Experimental results

As measured, Na (standard enthalpy of atomisation, not 0 K) is found to have a cohesive energy of 108.2 kJ/mol.